| compound | melting point [°C], measured |
|---|---|
| Pb3O4 (minium, under O2) | 830 |
| Y3Al5O12 (garnet) | 1970 |
| PF5 | -94 |
| Hf2Be17 | 1860 |
| ThBe2Si2O8 (monoclinic, approximate) | 1700 |
| FeAl3 (congruent) | 1150 |
| CdF2 | 1050 |
| COS | -139 |
| CoI2 (hexagonal) | 520 |
| CeBr3 | 733 |
| Pt0.85Ir0.15 (85/15 wt% alloy) | 1820 |
| SrEr2S4 (orthorhombic) | 1890 |
| UGa3 (Pm-3m, Cu3Au type, incongruent (peritectic decomposition)) | 1250 |
| Cl2O6 (solid) | 3 |
| BF3(H2S)7 (incongruent) | -99 |
| CaCl2(H2O)6 | 30 |